Experimental results

Pb10Bi3As3S19 (kirkiite, 100 g load) by measurement -> Vickers hardness 150 kgf/mm²
TiC (face-centred cubic) by measurement -> Vickers hardness 2850 kgf/mm²
Ag3Hg2 (Cmcm, paraschachnerite, 100 g load) by measurement -> Vickers hardness 87 kgf/mm²
Bi12GeO20 ((100) face) by measurement -> Vickers hardness 372 kgf/mm²
Ti (P63/mmc, polycrystal, α (hcp), annealed, high-purity iodide Ti (99.9%)) by measurement -> Vickers hardness 105 kgf/mm²
FeS2 (Pa-3, pyrite, corrected for load dependence) by measurement -> Vickers hardness 1785 kgf/mm²
ZrB2 (hexagonal) by measurement -> Vickers hardness 2300 kgf/mm²
CoCrFeMnNi (polycrystal, fcc, laser printed, annealed 1100 C 3 h, water-quenched, 298 K) by measurement -> Vickers hardness 212 kgf/mm²
Fe (Im-3m, film, bcc, electrodeposited, chloride bath 70 C, 15 A/dm2, as-deposited) by measurement -> Vickers hardness 450 kgf/mm²
GdTaO4 (M) by measurement -> Vickers hardness 610 kgf/mm²
MgO (cubic) by measurement -> Vickers hardness 745 kgf/mm²
Cu3Sn (ε, primary grains in Cu-70%Sn alloy, static solidification, sample top) by measurement -> Vickers hardness 322.7 kgf/mm²
Ca (Fm-3m, fcc) by measurement -> Vickers hardness 17 kgf/mm²
Ag3AsS3 (proustite, natural mineral, mean of reported values) by measurement -> Vickers hardness 119 kgf/mm²
Ag11Hg2 (I-43m, eugenite, 15 g load) by measurement -> Vickers hardness 96 kgf/mm²
TiB2 (ceramic, indicative value) by measurement -> Vickers hardness 2700 kgf/mm²
Ag2Te (hessite) by measurement -> Vickers hardness 33 kgf/mm²
Ta (nitrogen-free, approximate value) by measurement -> Vickers hardness 75 kgf/mm²
Cu1.99Cd0.37Zn0.33Fe0.29Mn0.01SnS4 (I-42m, cernyite, 50 g load, natural mineral) by measurement -> Vickers hardness 210 kgf/mm²
Ni (film, electrodeposited coating, 100 g load) by measurement -> Vickers hardness 226 kgf/mm²
W (Im-3m, bcc, drawn and annealed) by measurement -> Vickers hardness 480 kgf/mm²
SiC (ceramic, pressureless sintered, over 95% dense) by measurement -> Vickers hardness 2600 kgf/mm²
Al2O3 (ceramic, as-received surface) by measurement -> Vickers hardness 1150 kgf/mm²
ZrRh3 (annealed 7 h at 1000 C, 74.85 at% Rh, 1043 K) by measurement -> Vickers hardness 150 kgf/mm²
Cu0.53Pd0.47 (annealed) by measurement -> Vickers hardness 145 kgf/mm²
Fe3Zn10 (film, Γ, body-centred cubic, HV0.025, layer in hot-dip galvanized coating) by measurement -> Vickers hardness 326 kgf/mm²
Hf (polycrystal, 298 K) by measurement -> Vickers hardness 110 kgf/mm²
Al2O3 (film) by measurement -> Vickers hardness 1080 kgf/mm²
Pt0.747Ir0.253 (annealed, composition converted from wt%, 273.15 K) by measurement -> Vickers hardness 252 kgf/mm²
ZnMn3O7(H2O)3 (chalcophanite, natural mineral, 100 g load, isotropic sections) by measurement -> Vickers hardness 133 kgf/mm²
Mo2C (P63/mmc, hexagonal close-packed L'3, 100 g load) by measurement -> Vickers hardness 1479 kgf/mm²
Ba8Ag5.3Ge40.7 (Pm-3n, clathrate-I) by measurement -> Vickers hardness 495 kgf/mm²